Reported measurements

OsB2 (orthorhombic) was studied experimentally, and its unit cell equals a = 4.683 Å, b = 2.872 Å, c = 4.076 Å.
As measured, BaBPO5 (hexagonal) is found to have a unit cell of a = 7.109 Å, c = 6.99 Å.
K2MnF6 was studied experimentally, and its unit cell equals a = 5.71 Å, c = 4.65 Å.
As measured, BiIn2 (P6/mmm, β) is found to have a unit cell of a = 5.5 Å.